{"formula": "Ar (solid, from conduction band minimum V0 relative to vacuum)", "source": "experimental", "electron affinity [eV]": -0.4}
{"formula": "Na2KSb (cesium-treated photocathode)", "source": "experimental", "electron affinity [eV]": 0.55}